TlMo6S8 is a metal (Eg = 0 eV).

For HoMo6Se8, the band gap is zero.